Values from experiment

## GaN (P63mc, wurtzite, approximate)
Experimental results
hole mass: 0.8 m_e

## GaAs (along [111], light holes, 298 K)
Experimental results
hole mass: 0.077 m_e

## CuInTe2 (I-42d, chalcopyrite, split-off)
Experimental results
hole mass: 0.158 m_e

## Cu2Se (Fm-3m, α)
Experimental results
hole mass: 0.5 m_e

## GaTe
Experimental results
hole mass: 1.34 m_e

## Si (low temperature, light holes)
Experimental results
hole mass: 0.153 m_e

## Ge (average over crystal directions, 300 K)
Experimental results
hole mass: 0.37 m_e

## PbSe (Fm-3m, rock-salt, L-point valence band maximum, relative to <111>, longitudinal)
Experimental results
hole mass: 0.068 m_e

## Ge (diamond structure, light holes)
Experimental results
hole mass: 0.043 m_e

## ZnSnAs2 (I-42d, chalcopyrite, p-type, from reduced Fermi level)
Experimental results
hole mass: 0.13 m_e

## Ge (split-off, 300 K)
Experimental results
hole mass: 0.095 m_e

## Bi2Te3 (6 equivalent valleys, longitudinal, 298 K)
Experimental results
hole mass: 0.207 m_e